Laboratory data

composition & method & elastic constant C11 [GPa] \\
\hline
Ag0.9866Cd0.0134 (298 K) & experiment & 122.8 \\
Mg0.845Fe0.152SiO3 (orthorhombic pyroxene, 298 K) & experiment & 229.9 \\
AlPO4 (berlinite, constant electric field, 298 K) & experiment & 64 \\
KCl (cubic, 298 K) & experiment & 40.5 \\
PbF2 (Fm-3m, fluorite) & experiment & 88.8 \\
Re (adiabatic, 298 K) & experiment & 612.6 \\
LiIO3 (hexagonal, constant electric field, 298 K) & experiment & 81.24 \\
Mg2SiO4 (orthorhombic) & experiment & 328.4 \\
Tb (P63/mmc, α, close-packed hexagonal, 300 K) & experiment & 69.24 \\
RbH2PO4 & experiment & 63 \\
RbBr & experiment & 38.63 \\
RbAg4I5 (adiabatic, 298 K) & experiment & 16.48 \\
MgO (Fm-3m, periclase) & experiment & 297.4 \\
Nb & experiment & 247.4 \\
SiO2 (α-quartz, just below alpha-beta transition, 843 K) & experiment & 72 \\
Cu0.9897Ge0.0103 & experiment & 166.6 \\
RbBr (300 K) & experiment & 31.52 \\
SiO2 (quartz) & experiment & 86 \\
RbI (Fm-3m, rock-salt, 300 K) & experiment & 25.6 \\
KH2AsO4 (tetragonal) & experiment & 64.8 \\
Mg2SiO4 (β) & experiment & 360 \\
H2O (ice (hexagonal)) & experiment & 13.7 \\
InSb (adiabatic, 298 K) & experiment & 67.2 \\
Ni (magnetic saturation field, 298 K) & experiment & 249 \\
Er (hexagonal, 298 K) & experiment & 86.34 \\
UO2 & experiment & 395 \\
V2O3 (298 K) & experiment & 265 \\
GaAs (F-43m, β-ZnS type, 298 K) & experiment & 118.77 \\
MgO (adiabatic, 296 K) & experiment & 296.47 \\
K (cubic, adiabatic, 298 K) & experiment & 3.7 \\
CaO (Fm-3m, rocksalt) & experiment & 224 \\
InAs (zincblende, 300 K) & experiment & 83.3 \\